Experimental results

As measured, AuCd (bcc, ordered) is found to have an elastic constant C11 of 90.3 GPa. InAs (cubic) was studied experimentally, and its elastic constant C11 equals 84.4 GPa. Re (hexagonal, 298 K) was studied experimentally, and its elastic constant C11 equals 616 GPa. As measured, FeS2 (pyrite, 473 K) is found to have an elastic constant C11 of 379.4 GPa.